YCo12B6 (R-3m, SrNi12B6 type) by measurement -> Curie temperature 151 K
NdFe11TiN0.5 (I4/mmm, ThMn12 type) by measurement -> Curie temperature 723 K
Sr2CrReO6 (ordered double perovskite) by measurement -> Curie temperature 615 K
MnSb (P63/mmc, NiAs structure) by measurement -> Curie temperature 580 K
TmZn (CsCl type) by measurement -> Curie temperature 8.2 K
MnZn(Fe2O4)2 (Ferroxcube ferrite, nominal composition) by measurement -> Curie temperature 423 K
La0.65Ca0.35MnO3 (approximate) by measurement -> Curie temperature 230 K
MnAu4 by measurement -> Curie temperature 360 K
Dy (α′, mean of cooling 89.6 K and warming 91.5 K) by measurement -> Curie temperature 90 K
EuO by measurement -> Curie temperature 69 K
La0.85Sr0.15Mn0.975Ga0.025O3 (ceramic, rhombohedral, as-sintered, oxygen excess (O3+γ)) by measurement -> Curie temperature 202 K
Gd0.15Co0.74Mo0.11 (film, ferrimagnetic ordering temperature, rf-sputtered) by measurement -> Curie temperature 605 K
La0.8Na0.2Mn0.94Bi0.06O3 by measurement -> Curie temperature 310 K
La0.67Sr0.33MnO3 (perovskite) by measurement -> Curie temperature 369 K
TaMn2B4 by measurement -> Curie temperature 780 K
TbMn1.6Fe0.4 (Fd-3m, polycrystal, C15 Laves, MgCu2 type) by measurement -> Curie temperature 120 K
CeRu2Ge2 (I4/mmm, ThCr2Si2 type, transition from antiferromagnetic to ferromagnetic state) by measurement -> Curie temperature 7.5 K
Pr0.65Sr0.35MnO3 (polycrystal, bulk) by measurement -> Curie temperature 295 K
Co3AlC0.5 (Fm-3m, E2_1') by measurement -> Curie temperature 1120 K
Co2MnAl (B2/L21) by measurement -> Curie temperature 693 K
YFe0.8Mn1.2 by measurement -> Curie temperature 110 K
Co2Mn2C (perovskite) by measurement -> Curie temperature 733 K
GdCo5 by measurement -> Curie temperature 1010 K
Cu1.65Fe1.35O3.35F0.65 by measurement -> Curie temperature 603 K